As measured, SiC (cubic, beta, 298.15 K) is found to have a heat capacity of 26.86 J/(mol K).
As measured, Se (273 to 373 K) is found to have a heat capacity of 26.1 J/(mol K).
As measured, Mo (293 K) is found to have a heat capacity of 23.2 J/(mol K).
As measured, MnO2 (298 K) is found to have a heat capacity of 54.22 J/(mol K).
Cd (298 K) was studied experimentally, and its heat capacity equals 27.7 J/(mol K).
Sn (cast, mean over the temperature range, 294 to 382 K) was studied experimentally, and its heat capacity equals 27.4 J/(mol K).
As measured, NbO2 (298 K) is found to have a heat capacity of 57.5 J/(mol K).
As2S3 (P21/c, orpiment, 298.15 K) was studied experimentally, and its heat capacity equals 116.5 J/(mol K).
As measured, SbCl3 (298 K) is found to have a heat capacity of 106.84 J/(mol K).
As measured, Dy (298.15 K) is found to have a heat capacity of 28.17 J/(mol K).
As measured, Mg(OH)2 (298 K) is found to have a heat capacity of 77 J/(mol K).
As measured, P (298 K) is found to have a heat capacity of 23.3 J/(mol K).
As measured, Sn (mean over 0 to 100 °C, 273 to 373 K) is found to have a heat capacity of 27.3 J/(mol K).
As measured, FeF3 (298 K) is found to have a heat capacity of 91 J/(mol K).
Cu (293 K) was studied experimentally, and its heat capacity equals 24.82 J/(mol K).
NiSO4(H2O)7 (298 K) was studied experimentally, and its heat capacity equals 364.59 J/(mol K).
Al (Fm-3m, fcc, 298.15 K) was studied experimentally, and its heat capacity equals 24.35 J/(mol K).
B (amorphous) was studied experimentally, and its heat capacity equals 12.97 J/(mol K).
Pb3O4 (minium, 298 K) was studied experimentally, and its heat capacity equals 154.9 J/(mol K).
ZrN (cubic) was studied experimentally, and its heat capacity equals 42 J/(mol K).
As measured, MnO2 (P42/mnm, pyrolusite, 298 K) is found to have a heat capacity of 54.05 J/(mol K).
Er (hcp, 293 K) was studied experimentally, and its heat capacity equals 30.1 J/(mol K).
As measured, NaCN (298 K) is found to have a heat capacity of 70.4 J/(mol K).
KH (298 K) was studied experimentally, and its heat capacity equals 38 J/(mol K).